Values from experiment

Task: give the experimental result for NaCaB5O6(OH)6(H2O)5 (at 589 nm, ulexite).
Answer: birefringence 0.029

Q: What birefringence has been measured for CdS (at 1400 nm)?
A: 0.017.

Task: give the experimental result for Al2O3 (R-3c, at 589 nm, corundum, sapphire).
Answer: birefringence 0.009

Q: What birefringence has been measured for Ca5(PO4)2SiO4 (silicocarnotite)?
A: 0.008.